Researchers measured YFe6Ge6 (YCo6Ge6 type) and found that its unit cell is a = 5.11 Å, c = 4.049 Å. When GdFe3(BO3)4 (P3121, low-temperature huntite-type modification) is measured, the unit cell is a = 9.53 Å, c = 7.548 Å. Researchers measured Ni3Sn2 (P63/mmc, HT, InNi2 type, Ni-rich limit of homogeneity range at 500 C) and found that its unit cell is a = 4.125 Å, c = 5.199 Å. When Cr2MnS4 (Fd-3m, spinel structure) is measured, the unit cell is a = 10.05 Å. Researchers measured Cu9Fe9S16 (P-42m, mooihoekite) and found that its unit cell is a = 10.585 Å, c = 5.383 Å. When K3Ir(NO2)6 (Fm-3m, cubic) is measured, the unit cell is a = 10.57 Å. Researchers measured PuGe2 (I41/amd, ThSi2 type, along c) and found that its unit cell is c = 13.81 Å. Researchers measured BaSO4 (barite) and found that its unit cell is a = 8.89 Å, b = 5.46 Å, c = 7.16 Å. Researchers measured Ho2(SO4)3(H2O)8 and found that its unit cell is a = 13.42 Å, b = 6.69 Å, c = 18.19 Å. Researchers measured Ca9.64(P5.73B0.27O24)(BO2)0.73 (trigonal) and found that its unit cell is a = 9.456 Å, c = 6.905 Å. When HgO (montroydite) is measured, the unit cell is a = 5.5 Å, b = 3.51 Å. When KGdS2 (R-3m, α-NaFeO2 type) is measured, the unit cell is a = 4.075 Å, c = 21.89 Å. Researchers measured Ba(OH)Cl (PbCl2 type (C23)) and found that its unit cell is a = 7.39 Å, b = 4.437 Å, c = 9.149 Å. Researchers measured EuBa2Cu3O7 (orthorhombic 123) and found that its unit cell is b = 3.897 Å. When YB22C2N (trigonal) is measured, the unit cell is c = 44.785 Å. Researchers measured Ca (β, hcp, 573 K) and found that its unit cell is a = 3.94 Å, c = 6.44 Å. Researchers measured V6O13 (monoclinic) and found that its unit cell is a = 11.9 Å, b = 3.671 Å, c = 10.122 Å. Researchers measured In (I4/mmm, tI2, face-centred tetragonal cell, Z = 4) and found that its unit cell is a = 4.598 Å, c = 4.947 Å. When RhS2 (Pa-3, pyrite) is measured, the unit cell is a = 5.585 Å. Researchers measured Li3NbO4 (Fm-3m, powder, low-temperature form I, cation-disordered cubic) and found that its unit cell is a = 4.212 Å. Researchers measured SbTaO4 (stibiotantalite) and found that its unit cell is a = 5.535 Å, b = 11.814 Å, c = 4.911 Å. Researchers measured Na2SnO3 (monoclinic Li2SnO3 type) and found that its unit cell is a = 5.5 Å, b = 9.53 Å. When PtSe2 (P-3m1, trigonal, C6) is measured, the unit cell is a = 3.724 Å, c = 5.062 Å. When K3Al5(PO3(OH))6(PO4)2(H2O)18 (R-3c, taranakite) is measured, the unit cell is a = 8.703 Å, c = 95.05 Å. Researchers measured HfN (face-centred cubic) and found that its unit cell is a = 4.5 Å. When Zn3Pb3TeP2O14 (trigonal) is measured, the unit cell is c = 5.193 Å. Researchers measured Fe0.1Rh0.9 (fcc, quenched from 1200 °C in H2) and found that its unit cell is a = 3.793 Å. When OsS2 (Pa-3, pyrite) is measured, the unit cell is a = 5.607 Å. When Ca5(PO4)3OH (ceramic, hydroxyapatite, undoped, sintered at 1100 C) is measured, the unit cell is a = 9.4 Å, c = 6.864 Å. When As2Se3 is measured, the unit cell is a = 12.077 Å, b = 9.904 Å, c = 4.284 Å. Researchers measured C2N3H (defect-wurtzite) and found that its unit cell is a = 7.618 Å, c = 4.038 Å. When In (tetragonal, 293 K) is measured, the unit cell is a = 4.598 Å.